{"formula": "YbBa2Cu3O7 (oxygen-deficient, O7-delta, 303 to 1173 K)", "source": "measured", "linear thermal expansion coefficient [10⁻⁶/K]": 15}
{"formula": "KAlSi2O6 (leucite, cubic, 1093 to 1273 K)", "source": "measured", "linear thermal expansion coefficient [10⁻⁶/K]": 3}
{"formula": "Ru (polycrystal, 323 K)", "source": "measured", "linear thermal expansion coefficient [10⁻⁶/K]": 6.9}
{"formula": "SiC", "source": "measured", "linear thermal expansion coefficient [10⁻⁶/K]": 3.08}
{"formula": "FeO (wustite, 296 K)", "source": "measured", "linear thermal expansion coefficient [10⁻⁶/K]": 12}
{"formula": "Li (450 K)", "source": "measured", "linear thermal expansion coefficient [10⁻⁶/K]": 56}
{"formula": "GaAs (F-43m, zinc-blende)", "source": "measured", "linear thermal expansion coefficient [10⁻⁶/K]": 5.5}
{"formula": "Sr2FeMoO6 (perovskite, oxygen-deficient, in N2, 300 to 1273 K)", "source": "measured", "linear thermal expansion coefficient [10⁻⁶/K]": 13.9}
{"formula": "MnAl2O4 (298 to 773 K)", "source": "measured", "linear thermal expansion coefficient [10⁻⁶/K]": 6.52}
{"formula": "TiN (ceramic, typical value)", "source": "measured", "linear thermal expansion coefficient [10⁻⁶/K]": 8.5}
{"formula": "Mg2SiO4 (forsterite, along a, 300 K)", "source": "measured", "linear thermal expansion coefficient [10⁻⁶/K]": 6.6}
{"formula": "Al2O3 (sapphire, average over crystal directions, 80 K)", "source": "measured", "linear thermal expansion coefficient [10⁻⁶/K]": 0.44}
{"formula": "Ni0.51Ti0.49 (polycrystal, austenite)", "source": "measured", "linear thermal expansion coefficient [10⁻⁶/K]": 11}
{"formula": "Zr (along c, 298 K)", "source": "measured", "linear thermal expansion coefficient [10⁻⁶/K]": 6.5}
{"formula": "Sc (mean value at 400 C)", "source": "measured", "linear thermal expansion coefficient [10⁻⁶/K]": 11.4}
{"formula": "Ge (Fd-3m, diamond cubic, 298 K)", "source": "measured", "linear thermal expansion coefficient [10⁻⁶/K]": 5.75}
{"formula": "Fe (polycrystal, commercially pure ingot iron, about 99.9%, 293 to 573 K)", "source": "measured", "linear thermal expansion coefficient [10⁻⁶/K]": 12.6}
{"formula": "Hf (294 K)", "source": "measured", "linear thermal expansion coefficient [10⁻⁶/K]": 6.2}
{"formula": "InN (P63mc, wurtzite, along c)", "source": "measured", "linear thermal expansion coefficient [10⁻⁶/K]": 2.6}
{"formula": "Zn (at STP)", "source": "measured", "linear thermal expansion coefficient [10⁻⁶/K]": 35}
{"formula": "Hf (273 to 373 K)", "source": "measured", "linear thermal expansion coefficient [10⁻⁶/K]": 6.1}
{"formula": "In0.47Ga0.53As", "source": "measured", "linear thermal expansion coefficient [10⁻⁶/K]": 5.66}
{"formula": "Mg (100 K)", "source": "measured", "linear thermal expansion coefficient [10⁻⁶/K]": 13.5}
{"formula": "W (linear term at 0 C of quadratic fit to measured length, 273 K)", "source": "measured", "linear thermal expansion coefficient [10⁻⁶/K]": 4.44}
{"formula": "CaSiO3 (wollastonite, approximate)", "source": "measured", "linear thermal expansion coefficient [10⁻⁶/K]": 6}
{"formula": "PrB6 (293 to 1073 K)", "source": "measured", "linear thermal expansion coefficient [10⁻⁶/K]": 7.5}
{"formula": "Li (polycrystal, 95 K)", "source": "measured", "linear thermal expansion coefficient [10⁻⁶/K]": 17}
{"formula": "GaSb (cubic, 298 K)", "source": "measured", "linear thermal expansion coefficient [10⁻⁶/K]": 6.7}
{"formula": "SiO2 (amorphous, fused silica, mean, 273 to 1273 K)", "source": "measured", "linear thermal expansion coefficient [10⁻⁶/K]": 0.5}
{"formula": "SrTiO3", "source": "measured", "linear thermal expansion coefficient [10⁻⁶/K]": 8.63}
{"formula": "CaZr4P6O24 (NaZr2P3O12 (NZP) type, along c)", "source": "measured", "linear thermal expansion coefficient [10⁻⁶/K]": 9.9}
{"formula": "SiO2 (amorphous, average of literature values, 73 K)", "source": "measured", "linear thermal expansion coefficient [10⁻⁶/K]": -0.79}